[measured] Cu0.706Zn0.294 (573 K): thermal conductivity = 148 W/(m K)
[measured] Ti (293 K): thermal conductivity = 15 W/(m K)
[measured] Zr (573 K): thermal conductivity = 19 W/(m K)
[measured] Al2O3 (ceramic, 99.5% Al2O3 ceramic, 298 K): thermal conductivity = 31 W/(m K)
[measured] YBa2Cu3O7 (melt-textured, in the basal plane, 90 K): thermal conductivity = 22 W/(m K)
[measured] (LaS)1.20CrS2 (polycrystal, lattice part, out-of-plane direction of sintered sample, along c, 950 K): thermal conductivity = 0.84 W/(m K)
[measured] Si3N4 (ceramic, sintered 12 h at 1900 C with MgO and Y2Si4N6C additives): thermal conductivity = 120 W/(m K)
[measured] Mg (P63/mmc, hcp): thermal conductivity = 146 W/(m K)
[measured] W2C (hexagonal): thermal conductivity = 29 W/(m K)
[measured] GaAs (n-type, 2e16 cm-3 at 77 K, 150 K): thermal conductivity = 105 W/(m K)
[measured] La2Zr2O7 (ceramic, average over the temperature range, slight radiation contribution above 900 °C, 473 to 1773 K): thermal conductivity = 1.8 W/(m K)
[measured] Ho (polycrystal, 200 K): thermal conductivity = 15 W/(m K)